Measured properties

composition	unit cell (measured)
Li3Sc2(PO4)3 (β, high-temperature phase, c unique axis)	a = 8.86 Å, b = 12.33 Å, c = 8.82 Å
LuB12 (Fm-3m, UB12 type)	a = 7.46 Å
Ba1.3Sr3.7Nb10O30 (tetragonal tungsten bronze, 298 K)	a = 12.43 Å, c = 3.91 Å
Mn3Mn2Al(Si3AlO10)(OH)8 (pennantite)	a = 5.41 Å, b = 9.4 Å, c = 14.25 Å
Fe5.25Ni3.75S8 (pentlandite)	a = 10.2 Å
Nd2Se3 (I-43d, Th3P4 type)	a = 8.87 Å
BF3NH3 (orthorhombic)	c = 9.31 Å
NaBrO3 (P213, cubic, 300 K)	a = 6.71 Å
Ca2Mg5Si8O22(OH)2 (tremolite (clinoamphibole))	a = 9.8 Å, b = 18 Å, c = 5.3 Å
ZrSi2	a = 3.71 Å, b = 14.73 Å, c = 3.66 Å
Sm(OH)2Cl (1s monoclinic)	c = 6.75 Å
SrMnF5(H2O)	a = 5.11 Å, b = 7.92 Å, c = 6.11 Å